Measured properties

CdO (for O, 913 to 1093 K) by measurement -> activation energy of diffusion 93 kcal/mol